Values from experiment

compound, source, refractive index
"Mn7(SiO4)3(OH)2 (at 589 nm, leucophoenicite, monoclinic)", lab-measured, 1.771
"Al2O3 (film, laser-CVD film)", lab-measured, 1.63
Ag (at 750 nm), lab-measured, 0.08
"Mg2SiO4 (at 589 nm, forsterite, natural, 0-10 mol% fayalite, middle principal value)", lab-measured, 1.651
"SrCO3 (Pnma, at 589 nm, strontianite, middle principal value)", lab-measured, 1.663
"Mg2Al4O6SiO4 (at 589 nm, sapphirine, middle principal value)", lab-measured, 1.712
"RbH2PO4 (at 500 nm, along c)", lab-measured, 1.4813
"Ca3MgSi2O8 (P21/c, at 589 nm, merwinite, least principal value)", lab-measured, 1.706
Ge (mid-infrared), lab-measured, 4
"InAs (zincblende, at photon energy near the band gap, 300 K)", lab-measured, 3.52
"K2(UO2)2(VO4)2(H2O)3 (at 589 nm, carnotite, single listed index)", lab-measured, 1.93
"Mg7(PO4)2(OH)8 (at 589 nm, middle principal value)", lab-measured, 1.607
YAlO3 (at 633 nm), lab-measured, 1.95
"NaBi(MoO4)2 (at 404.6 nm, scheelite type, along c)", lab-measured, 2.341
"SiO2 (amorphous, at 794.763 nm, fused quartz, 291 K)", lab-measured, 1.4534
"CaB3O4(OH)3(H2O) (at 589 nm, colemanite, middle principal value)", lab-measured, 1.59
"Zn3(PO4)2(H2O)4 (at 589 nm, o- form, least principal value)", lab-measured, 1.589
"KPtCl3(NH3)(H2O) (at 589 nm, greatest principal value)", lab-measured, 1.588
AlSb, lab-measured, 3.19
"Al2O3 (R-3c, corundum, ruby, in the basal plane)", lab-measured, 1.763
"SrF2 (film, at 10000 nm, electron-beam evaporated)", lab-measured, 1.3
"H2O (crystalline ice, at terahertz frequencies, fit constant over frequency)", lab-measured, 1.79
"CaS2O6(H2O)4 (at 486 nm, rhombohedral, along c)", lab-measured, 1.5467
"PbCrO4 (at 589 nm, least principal value)", lab-measured, 2.29
"Ba(UO2)2(PO4)2(H2O)6 (at 589 nm, uranocircite, along c)", lab-measured, 1.607
"Fe2Al4O3(SiO3)5 (at 589 nm, greatest principal value)", lab-measured, 1.574
"Si (at 632.8 nm, virgin silicon, 298 K)", lab-measured, 3.88
"NH4H2PO4 (tetragonal (-42m), along c)", lab-measured, 1.477
W (at 589.3 nm), lab-measured, 3.46
"MgSiO3 (at 589 nm, enstatite, mean index, natural gem mineral)", lab-measured, 1.67
"CdS (P63mc, wurtzite, high-frequency optical limit)", lab-measured, 2.29
"Li4SiO4 (at 589 nm, orthorhombic, greatest principal value)", lab-measured, 1.614